composition	linear thermal expansion coefficient (lab-measured) [10⁻⁶/K]
GdMgAl11O19 (magnetoplumbite, 1873 K)	9.6
Ni2Si	19
Pu (93 K)	31
Ag0.809In0.142Cd0.049 (fcc, 298 to 373 K)	21